- Fe2O3 (haematite, 298 K): formation enthalpy (experimental) -822.2 kJ/mol
- KAg(CN)2 (hexagonal, 298 K): formation enthalpy (experimental) -13 kJ/mol
- Fe3O4 (magnetite, 298.15 K): formation enthalpy (experimental) -1118.4 kJ/mol
- CaC2 (298 K): formation enthalpy (experimental) -62.76 kJ/mol
- NaBrO3 (P213, 298 K): formation enthalpy (experimental) -343 kJ/mol
- Cr5B3 (tetragonal, 298 K): formation enthalpy (experimental) -248.9 kJ/mol
- MgNH4PO4(H2O)6 (struvite, 298 K): formation enthalpy (experimental) -3681.9 kJ/mol
- SrH2 (298 K): formation enthalpy (experimental) -180.5 kJ/mol
- Pb3O4 (minium, 298 K): formation enthalpy (experimental) -718 kJ/mol
- NaOCN (298 K): formation enthalpy (experimental) -405.39 kJ/mol
- P4S4 (298 K): formation enthalpy (experimental) -170.5 kJ/mol
- NbC (fcc metal sublattice, 298 K): formation enthalpy (experimental) -140 kJ/mol
- Fe2O3 (298 K): formation enthalpy (experimental) -823 kJ/mol
- ScCl3: formation enthalpy (experimental) -925.7 kJ/mol
- Na3AlF6 (cryolite, monoclinic, 298 K): formation enthalpy (experimental) -3297 kJ/mol
- Sc2O3 (cubic): formation enthalpy (experimental) -1909 kJ/mol
- NH4VO3 (rhombic, 298 K): formation enthalpy (experimental) -1051 kJ/mol
- NpI3 (orthorhombic, 298 K): formation enthalpy (experimental) -499 kJ/mol
- Fe3P (relative to white phosphorus, 298 K): formation enthalpy (experimental) -164.1 kJ/mol
- CoCO3 (hexagonal, 298 K): formation enthalpy (experimental) -702.5 kJ/mol
- CaWO4 (298 K): formation enthalpy (experimental) -1645.2 kJ/mol
- CuF2 (298.15 K): formation enthalpy (experimental) -545.5 kJ/mol
- NaN(NO2)2: formation enthalpy (experimental) -229.87 kJ/mol
- CaMg2 (γ, 298 K): formation enthalpy (experimental) -40.2 kJ/mol
- (Co(NH3)4(NO2)2)NO3 (trans isomer, 298.15 K): formation enthalpy (experimental) -896.2 kJ/mol
- TiNi3 (P63/mmc, DO24): formation enthalpy (experimental) -140 kJ/mol
- BaCl2 (298 K): formation enthalpy (experimental) -862.7 kJ/mol
- CdBr2 (298 K): formation enthalpy (experimental) -317.2 kJ/mol
- PuOBr (derived from reaction data, 298 K): formation enthalpy (experimental) -870 kJ/mol
- SeO2 (298 K): formation enthalpy (experimental) -226.4 kJ/mol
- Na2NpO4 (α, 298.15 K): formation enthalpy (experimental) -1763.8 kJ/mol
- Al2SiO5 (kyanite, 298 K): formation enthalpy (experimental) -2594 kJ/mol